Measured properties

As measured, BaAl2Si2O8 (P21/c, paracelsian) is found to have a density of 3.31 g/cm³.
As measured, Sm2Pb4Se7 (cubic, experimental, not X-ray density) is found to have a density of 7.96 g/cm³.
As measured, AgCl (293 K) is found to have a density of 5.56 g/cm³.
FeI2 was studied experimentally, and its density equals 5.315 g/cm³.